In the laboratory, SnSe (polycrystal, 2.2e+17 carriers per cm³, undoped, p-type, Hall) shows a hole mobility of 12.5 cm²/(V s).

According to lab measurements, Mg2Si (Fm-3m, CaF2 type, 300 K) has a hole mobility of 56 cm²/(V s).

According to lab measurements, SiC (P63mc, 1.2e+15 carriers per cm³, 6H, p-type, Al-doped, Hall) has a hole mobility of 101 cm²/(V s).

According to lab measurements, ZnO (film, 6e+15 carriers per cm³, p-type, N-doped) has a hole mobility of 7 cm²/(V s).

According to lab measurements, PbS (purest material available, drift, 300 K) has a hole mobility of 700 cm²/(V s).

According to lab measurements, CdTe (cubic, -43m, undoped, 300 K) has a hole mobility of 100 cm²/(V s).

In the laboratory, Cu2O (film, polycrystalline film, highest reported, 298 K) shows a hole mobility of 60 cm²/(V s).

In the laboratory, Hg0.77Cd0.23Te (film, 2e+16 carriers per cm³, p-type, approximate, grown on Si-based substrate, Hall, 77 K) shows a hole mobility of 200 cm²/(V s).

According to lab measurements, CeOs4P12 (Im-3, 5e+19 carriers per cm³, filled skutterudite, LaFe4P12 type, p-type, as-grown, Hall, 298 K) has a hole mobility of 73 cm²/(V s).

In the laboratory, GaAs (film, 3e+17 carriers per cm³, p-type, MOCVD, V/III 10, 300 K) shows a hole mobility of 110 cm²/(V s).

In the laboratory, Bi9Sb31Te60 (3.9e+19 carriers per cm³, p-type, Hall, 300 K) shows a hole mobility of 190 cm²/(V s).

According to lab measurements, Si (film, 7.1e+18 carriers per cm³, p-type, B-doped, MBE epilayer, Hall) has a hole mobility of 55 cm²/(V s).

According to lab measurements, CdS (minority carriers) has a hole mobility of 15 cm²/(V s).

In the laboratory, CdSiAs2 (I-42d, chalcopyrite) shows a hole mobility of 500 cm²/(V s).

According to lab measurements, SiC (4H, p+ layer Al-implanted at 500 C, annealed 1550 C, sheet hole density 3.85e13 cm-2, Hall) has a hole mobility of 7.96 cm²/(V s).

According to lab measurements, CoSb3 (1.6e+19 carriers per cm³, skutterudite, p-type, doped with 0.1 at% Sn, 298 K) has a hole mobility of 590 cm²/(V s).